- CaFeSO (collinear order within each layer): magnetic order (measured) antiferromagnetic